KBr (Fm-3m, rock salt) | lab-measured | unit cell a = 6.57 Å
LiI (Fm-3m, rock salt) | lab-measured | unit cell a = 6 Å
CuFe2S3 (E9e cubanite) | lab-measured | unit cell a = 6.23 Å, b = 11.12 Å, c = 6.46 Å
(NPBr2)3 | lab-measured | unit cell c = 6.63 Å
K2S (Fm-3m, C1) | lab-measured | unit cell a = 7.393 Å
SrYb2Se4 (CaFe2O4 type) | lab-measured | unit cell a = 12.47 Å, b = 14.71 Å, c = 4.08 Å
Ni(OH)N3 (CdI2 type) | lab-measured | unit cell a = 3.12 Å, c = 7.2 Å
SiP2 (r', related to GeAs2 type with doubled b axis) | lab-measured | unit cell a = 13.64 Å, b = 20.06 Å, c = 3.51 Å
NaAlSi3O8 (albite) | lab-measured | unit cell a = 8.16 Å, b = 12.87 Å
OsAs2 (loellingite) | lab-measured | unit cell b = 6.19 Å
K3NaFeCl6 (rinneite) | lab-measured | unit cell a = 11.98 Å, c = 13.84 Å
Cr2GaN (hexagonal) | lab-measured | unit cell a = 2.875 Å
PrNiO3 (powder, orthorhombic perovskite, 473 K) | lab-measured | unit cell a = 5.429 Å, b = 5.385 Å, c = 7.636 Å
Mo0.3Tc0.7 (P42/mnm, sigma) | lab-measured | unit cell a = 9.509 Å, c = 4.945 Å
La (α, close-packed hexagonal, 298 K) | lab-measured | unit cell a = 3.762 Å
Ru2Ge3 | lab-measured | unit cell a = 11.463 Å, b = 9.238 Å, c = 5.716 Å
HgS (P3121, cinnabar) | lab-measured | unit cell a = 4.15 Å, c = 9.5 Å
KFe2S3 (rasvumite) | lab-measured | unit cell a = 9.049 Å, b = 11.019 Å, c = 5.431 Å
NiSe (P63/mmc, sederholmite (β), Ni rich) | lab-measured | unit cell a = 3.65 Å, c = 5.34 Å
GdN (Fm-3m, NaCl type) | lab-measured | unit cell a = 4.999 Å
Ba(Cr0.5U0.5)O3 ((NH4)3FeF6 type) | lab-measured | unit cell a = 8.297 Å
Pd3B (Fe3C type) | lab-measured | unit cell a = 5.463 Å, b = 7.567 Å, c = 4.852 Å
BaTe (Fm-3m, NaCl type, 298 K) | lab-measured | unit cell a = 7.001 Å
EuVO4 (I41/amd, ZrSiO4 type) | lab-measured | unit cell a = 7.19 Å, c = 6.33 Å